Measured properties

Cu0.345Zn0.655 (γ, chemical interdiffusion coefficient, for Zn, 698 to 923 K) was studied experimentally, and its diffusion prefactor D0 equals 0.0019 cm²/s.
As measured, Ni (γ, 0-0.1 wt% C, for C, 1123 to 1373 K) is found to have a diffusion prefactor D0 of 0.37 cm²/s.